Q: What shear modulus has been measured for In?
A: 3.7 GPa.

Q: What shear modulus has been measured for SiC (ceramic, armour-grade tile, density 3.152 g/cm3)?
A: 179 GPa.

Task: give the experimental result for TiB2.
Answer: shear modulus 263 GPa

Task: give the experimental result for Pd.
Answer: shear modulus 46 GPa

Q: What shear modulus has been measured for SiO2 (amorphous, minimum value, for thick fused quartz fibers)?
A: 30 GPa.

Task: give the experimental result for PbSe (Fm-3m, clausthalite).
Answer: shear modulus 26 GPa

Q: What shear modulus has been measured for Ni (Fm-3m, fcc)?
A: 78 GPa.

Task: give the experimental result for MgO (isotropic average from single-crystal moduli, 1800 K).
Answer: shear modulus 94 GPa